Reported measurements

[measured] BaVS3 (intrachain V-V distance along c, for V-V): bond length = 2.805 Å
[measured] Ar (fcc, for Ar-Ar): bond length = 3.76 Å
[measured] Th (Im-3m, β, bcc, for Th-Th, 1723 K): bond length = 3.56 Å
[measured] SnNi3 (hP8, for Ni-Ni): bond length = 2.615 Å
[measured] Fe3Al2Si3O12 (Ia-3d, garnet, X site, longer of two sets of four, for Fe-O): bond length = 2.378 Å
[measured] Cs2Pt2(NO2)2(NH3)2Br6 (Pnma, N of NO2 ligand, for Pt-N): bond length = 2.064 Å
[measured] MgSiO3 (clinoenstatite, tetrahedron mean, site SiA, for Si-O): bond length = 1.64 Å
[measured] Th(NO3)4(H2O)5 (Fdd2, orthorhombic, shortest Th-O, to water oxygen O(1), for Th-O): bond length = 2.438 Å
[measured] BaS4(H2O) (outer bonds of S4 chain, for S-S): bond length = 2.02 Å
[measured] Cu(NH3)4(NO2)2 (equatorial, for Cu-N): bond length = 1.99 Å
[measured] CaS (for Ca-S): bond length = 2.843 Å
[measured] Ag3AsS3 (proustite, for Ag-S): bond length = 2.4 Å
[measured] Al4.5Si1.5O9.75 (Pbam, 3/2-mullite, tetrahedral T-O3, mixed Al/Si site, average structure, for (Al,Si)-O): bond length = 1.658 Å
[measured] CsSn3F5.5Br1.5 (shortest bond at Sn3 site, for Sn-F): bond length = 2.09 Å
[measured] Ti2AlC (P63/mmc, H-phase (Cr2AlC type), shorter of two Ti-Ti distances, for Ti-Ti): bond length = 2.92 Å
[measured] MnF2 (P42/mnm, rutile structure, the other two bonds of the octahedron, for Mn-F): bond length = 2.102 Å
[measured] K2Mo6S6 (P63/m, powder, Tl2Mo6Se6 type, within Mo3 triangle, for Mo-Mo): bond length = 2.631 Å
[measured] NH4SnF3 (average of the three bonds in the pyramidal Sn(II) site, for Sn-F): bond length = 2.08 Å
[measured] Sm (R-3m, for Sm-Sm): bond length = 3.587 Å
[measured] MnSeO3 (Pnma, orthorhombic, distorted perovskite type, mean of MnO6 octahedron, for Mn-O): bond length = 2.235 Å
[measured] CaCoO3 (Pm-3m, cubic perovskite, for Co-O): bond length = 1.867 Å
[measured] Pd (polycrystal, foil, EXAFS reference, for Pd-Pd): bond length = 2.72 Å
[measured] Co (P63/mmc, hcp, for Co-Co, in the basal plane): bond length = 2.507 Å
[measured] PbF2 (Fm-3m, fluorite, for Pb-F): bond length = 2.58 Å
[measured] BaTiSi3O9 (benitoite, six equal Ba-O distances, for Ba-O): bond length = 2.77 Å
[measured] Mn (β-Mn (cP20-Mn), between Mn atoms at Wyckoff position 8c, for Mn-Mn): bond length = 2.365 Å
[measured] VBr2 (for V-Br): bond length = 2.67 Å
[measured] TiO2 (P42/mnm, rutile, for Ti-O, 873 K): bond length = 1.961 Å
[measured] NdFe12B6 (R-3m, SrNi12B6 type, shortest Fe-Fe distance, 18h-18h, for Fe-Fe): bond length = 2.38 Å
[measured] Bi2Mo3O12 (powder, ordered defect scheelite, Mo(3)-O(8) bond, for Mo-O): bond length = 1.87 Å
[measured] KZnF3 (Pm-3m, perovskite, for K-F): bond length = 2.86 Å
[measured] Zr5Si4 (shortest of several distances, for Zr-Zr): bond length = 3.015 Å